Experiments find that (TaNb)171(HfZrTi)86 (film, bcc, sputtered, nominal composition) has a superconducting temperature of 6.76 K.
Experiments find that Nb (film, 200 nm thick film on sapphire) has a superconducting temperature of 9.67 K.
Experiments find that YBa2Cu3O6.63 has a superconducting temperature of 63 K.
Experiment gives Tl2Ba2CaCu2O8 (Tl-2212) a superconducting temperature of 105 K.
Experiments find that WP (Pnma, B31) has a superconducting temperature of 1.01 K.
Experiments find that Pb0.9Mo6S7.5 has a superconducting temperature of 15.2 K.
Experiment gives Tl2Ba2CuO6 (Tl-2201, overdoped) a superconducting temperature of 80 K.
Experiments find that Hf0.50Ta0.50 (bcc) has a superconducting temperature of 6 K.
Experiment gives Rh0.4Zr0.6 a superconducting temperature of 6.4 K.
Experiments find that AlSr2Ca4Cu5O13 (Al-1245) has a superconducting temperature of 83 K.
Experiments find that Ta0.35Nb0.35Zr0.1Hf0.1Ti0.1 has a superconducting temperature of 8 K.
Experiment gives Hf a superconducting temperature of 0.128 K.
Experiment gives Ti0.9904Fe0.0096 (α^m (martensite), as-cast) a superconducting temperature of 2.7 K.
Experiments find that Nb3Sn has a superconducting temperature of 17.8 K.
Experiment gives BaPb0.73Bi0.27O3 (perovskite, maximum of solid solution, approximate composition) a superconducting temperature of 13 K.
Experiments find that NiBi has a superconducting temperature of 4.25 K.
Experiment gives UCoGe a superconducting temperature of 0.5 K.
Experiment gives Pb (cubic, zero magnetic field) a superconducting temperature of 7.22 K.
Experiments find that (TaNb)67(HfZrTi)22 (bcc, arc melted, nominal composition) has a superconducting temperature of 7.7 K.
Experiment gives TlSr0.7Ba0.3LaCuO5 (P4/mmm, ceramic) a superconducting temperature of 37 K.
Experiment gives Re24Ti5 a superconducting temperature of 6.6 K.
Experiments find that Ba0.6K0.4BiO3 has a superconducting temperature of 30 K.
Experiments find that LaAl2 (approximate value) has a superconducting temperature of 3.3 K.
Experiments find that TiO has a superconducting temperature of 2.3 K.